Reported measurements

Task: give the experimental result for Nd (atomization enthalpy at 298 K, 298 K).
Answer: cohesive energy 327.6 kJ/mol